Experimental results

Measurements on PtSb2 (p-type, Hall coefficient 2.19 cm3/C, Hall, 77 K) yield a hole mobility of 1770 cm²/(V s).
By experiment, one obtains for PbTe (1.9e+18 carriers per cm³, p-type, Au-doped 1.28e-3 at.%, Hall, 300 K) a hole mobility of 880 cm²/(V s).
Measurements on Mn3O4 (cubic spinel, high-temperature phase at the tetragonal-cubic transition, drift, 1430 K) yield a hole mobility of 0.013 cm²/(V s).
By experiment, one obtains for CdTe (majority carrier, lightly doped, 300 K) a hole mobility of 65 cm²/(V s).
By experiment, one obtains for Cu2ZnSnSe4 (7.1e+16 carriers per cm³, p-type) a hole mobility of 0.1 cm²/(V s).
Measurements on GaAs (1.9e+16 carriers per cm³, p-type, compensated, neutron-transmutation doped, annealed 830 C, Hall, 298 K) yield a hole mobility of 337 cm²/(V s).
By experiment, one obtains for Ag2Te (β, cubic) a hole mobility of 18 cm²/(V s).
Measurements on AlSb (F-43m, zincblende, 300 K) yield a hole mobility of 300 cm²/(V s).
Measurements on GdB66 (Fm-3c, 1.5e+15 carriers per cm³, YB66 type, Hall, 300 K) yield a hole mobility of 15 cm²/(V s).
Measurements on PbTe (cubic, 300 K) yield a hole mobility of 900 cm²/(V s).
By experiment, one obtains for Ag2O (film, 6.2e+18 carriers per cm³, p-type, as-deposited by reactive sputtering, Hall) a hole mobility of 41.5 cm²/(V s).
By experiment, one obtains for GaP (F-43m, zinc blende) a hole mobility of 135 cm²/(V s).
By experiment, one obtains for In2Te3 (β, 298 K) a hole mobility of 5 cm²/(V s).
By experiment, one obtains for CdS0.20Te0.80 (film, p-type, co-sputtered, Hall) a hole mobility of 3.17 cm²/(V s).
By experiment, one obtains for GaAs (7.8e+17 carriers per cm³, p-type, Zn-doped, Hall, 298 K) a hole mobility of 150 cm²/(V s).
By experiment, one obtains for LaCuOS (film, epitaxial, Mg-doped, p-type, Hall) a hole mobility of 0.2 cm²/(V s).
By experiment, one obtains for SiC (F-43m, 3C, 300 K) a hole mobility of 60 cm²/(V s).
Measurements on GaSb (film, 5e+16 carriers per cm³, p-type, epitaxial MBE film on GaAs, 300 K) yield a hole mobility of 670 cm²/(V s).
By experiment, one obtains for GaAs0.38Sb0.62 (film, 9e+18 carriers per cm³, vapour-grown single-crystal epitaxial film, 300 K) a hole mobility of 20 cm²/(V s).
By experiment, one obtains for InSb (zincblende, 300 K) a hole mobility of 1000 cm²/(V s).
Measurements on In0.54Ga0.46As0.92P0.08 (film, 1.8e+19 carriers per cm³, p-type, Mg-doped LPE epilayer, 300 K) yield a hole mobility of 100 cm²/(V s).
Measurements on Cr (Hall, 298 K) yield a hole mobility of 29.1 cm²/(V s).
Measurements on Sn (Fd-3m, α, diamond, 298 K) yield a hole mobility of 2400 cm²/(V s).
Measurements on ZnO (film, 3.3e+17 carriers per cm³, p-type, Na-doped, on r-plane sapphire) yield a hole mobility of 0.28 cm²/(V s).
By experiment, one obtains for ZnSe (6.4e+12 carriers per cm³, p-type, Li-doped, Hall, 298 K) a hole mobility of 78 cm²/(V s).
By experiment, one obtains for C (Fd-3m, diamond, natural type IIb, p-type, Hall, 290 K) a hole mobility of 1600 cm²/(V s).
By experiment, one obtains for MnTe (1e+18 carriers per cm³, p-type, hole density as measured at 77 K, 307 K) a hole mobility of 1.2 cm²/(V s).
Measurements on CdS (P63mc, wurtzite, 300 K) yield a hole mobility of 40 cm²/(V s).
Measurements on Ni0.3NbS2 (6.6e+21 carriers per cm³, Hall) yield a hole mobility of 4.3 cm²/(V s).
By experiment, one obtains for GaAs (film, epitaxial film, maximum reported) a hole mobility of 400 cm²/(V s).
By experiment, one obtains for GaN (film, 3e+17 carriers per cm³, Mg-doped p-type, annealed in N2 above 700 C) a hole mobility of 10 cm²/(V s).
By experiment, one obtains for Mg2Sn (Hall, 273 K) a hole mobility of 200 cm²/(V s).